composition & method & melting point [°C] \\
\hline
(SiH3)2O & experiment & -144 \\
Fe5Zn21 (γ, incongruent) & experiment & 782 \\
Tl3VS4 (I-43m) & experiment & 505 \\
SnCl2 & experiment & 250 \\
WCl6 & experiment & 280 \\
Ni2Si (δ, incongruent) & experiment & 1260 \\
CoAl4 (incongruent) & experiment & 945 \\
Ag2SO4 & experiment & 651 \\
KNO3 & experiment & 338 \\
Ni(ClO4)2(H2O)6 (in sealed tube) & experiment & 209 \\
RbSr2Br5 (congruent) & experiment & 596 \\
MoSi2 (hexagonal C40, congruent) & experiment & 2020 \\